CsCdLuTe3 (orthorhombic, calculated from X-ray cell) | measured | density 6.106 g/cm³
MgSO4(H2O)7 | measured | density 1.69 g/cm³
Sb0.668Bi0.332 | measured | density 7.864 g/cm³
Ni2SiO4 (Pnma, liebenbergite (olivine), synthetic) | measured | density 4.92 g/cm³
EuSi2 (tetragonal crystals, 298 K) | measured | density 5.46 g/cm³
Ca5(PO4)3OH (hydroxyl-apatite) | measured | density 3.155 g/cm³
Nd (P63/mmc, double hexagonal, 298 K) | measured | density 7.003 g/cm³
Pa (given as specific gravity, 293 K) | measured | density 15.4 g/cm³
RbHg(SCN)3 (monoclinic) | measured | density 3.17 g/cm³
K6BAl4Si6O20(OH)4Cl (kalborsite) | measured | density 2.5 g/cm³
AlCl3 (C2/m, monoclinic, calculated from crystal structure) | measured | density 2.48 g/cm³
AlN | measured | density 3.29 g/cm³